Laboratory data

## Fe72Pt28 (298 K)
Measured results
elastic constant C12: 109 GPa

## FeS2 (pyrite, 298 K)
Measured results
elastic constant C12: 34 GPa